Measured properties

Task: give the experimental result for Ag0.725Cd0.275 (for Cd, 773 to 1173 K).
Answer: activation energy of diffusion 35.95 kcal/mol

Q: What activation energy of diffusion has been measured for Cu0.96Zn0.04 (for Zn, 1073 K)?
A: 40 kcal/mol.